Measured properties

compound, source, elastic constant C11 [GPa]
"Pb (adiabatic, 0 K)", experimental, 56
"Fe (Im-3m, bcc, adiabatic, 300 K)", experimental, 233